Experimental results

Experiments find that Ni0.53Fe2.43O4 (spinel, against Fe metal; Fe2+ sextet, site not settled, for Fe, 87 K) has an isomer shift of 0.94 mm/s.